Q: What density has been measured for (Mn0.06Fe0.74Mg0.13Ca0.07)3Al2Si3O12 (Ia-3d, garnet)?
A: 4.2 g/cm³.

Q: What density has been measured for Cu2Se (cubic C1)?
A: 6.8 g/cm³.

Task: give the experimental result for MgSiO3 (I41/a, powder, tetragonal garnet).
Answer: density 3.6 g/cm³

Task: give the experimental result for Pt0.442Rh0.558 (composition converted from weight percent).
Answer: density 17 g/cm³

Task: give the experimental result for FeAl2O4 (Fd-3m, hercynite, spinel).
Answer: density 4.3 g/cm³

Q: What density has been measured for Ce (β (hexagonal), 298 K)?
A: 6.7 g/cm³.

Task: give the experimental result for Li (6Li isotope).
Answer: density 0.46 g/cm³

Q: What density has been measured for C (P63/mmc, graphite, 298 K)?
A: 2.3 g/cm³.